Measured properties

Researchers measured Sc0.0068U0.9932Be13 and found that its unit cell is a = 10.254 Å. When ZrSi2 (C49) is measured, the unit cell is a = 3.696 Å, b = 14.751 Å, c = 3.665 Å. When K3HNbOF7 is measured, the unit cell is a = 8.82 Å, b = 14.02 Å, c = 6.82 Å. When Fe2Re3 (P4132, β-Mn type, approximately stoichiometric) is measured, the unit cell is a = 6.43 Å. Researchers measured BaIn2P2 (monoclinic, 90 K) and found that its unit cell is a = 9.965 Å, b = 4.179 Å, c = 12.983 Å. Researchers measured ZnO (P63mc, wurtzite, stress-free bulk) and found that its unit cell is c = 5.205 Å. When ThSe (Fm-3m, rock salt (B1)) is measured, the unit cell is a = 5.86 Å. When LiTaO3 (R3c, rhombohedral R3c) is measured, the unit cell is a = 5.154 Å, c = 13.784 Å. When SnO (red high-temperature orthorhombic) is measured, the unit cell is a = 5 Å, b = 5.72 Å, c = 11.2 Å. Researchers measured BiFeO3 (R3c, rhombohedrally distorted perovskite, hexagonal axes, 298 K) and found that its unit cell is a = 5.57 Å, c = 13.9 Å. Researchers measured Ca3SiO4Cl2 and found that its unit cell is a = 9.782 Å, b = 6.738 Å, c = 10.799 Å. When ZnS (P63mc, wurtzite 10H) is measured, the unit cell is a = 3.824 Å, c = 31.2 Å. Researchers measured Cs2RuO2Cl4 (cubic) and found that its unit cell is a = 10.22 Å. Researchers measured K2Ca(SO4)2(H2O) (syngenite) and found that its unit cell is a = 9.7 Å, b = 7.17 Å, c = 6.2 Å. Researchers measured NbS2Cl2 (NbS2Cl2 type, monoclinic, F2/m setting, Z = 8) and found that its unit cell is b = 11.113 Å. When EuAl3(BO3)4 (R32, huntite) is measured, the unit cell is a = 9.319 Å, c = 7.273 Å. When Ti2Co3Ge (P63/mmc, MgZn2 type) is measured, the unit cell is a = 4.867 Å, c = 7.59 Å. Researchers measured ZrV2O7 (cubic 3x3x3 superstructure, 298 K) and found that its unit cell is a = 26.31 Å. Researchers measured Pb2Ga2S5 (orthorhombic) and found that its unit cell is b = 11.9 Å. When UAl2 (Fd-3m, MgCu2 type (C15)) is measured, the unit cell is a = 7.763 Å. Researchers measured CdS (cubic) and found that its unit cell is a = 5.82 Å. When RbC60 (orthorhombic polymer) is measured, the unit cell is a = 9.138 Å, b = 10.107 Å, c = 14.233 Å. When KV(P2O7) is measured, the unit cell is a = 7.369 Å, b = 10.053 Å, c = 8.187 Å. Researchers measured Na2ZrSi2O7 (triclinic) and found that its unit cell is a = 6.66 Å, b = 8.83 Å, c = 5.42 Å.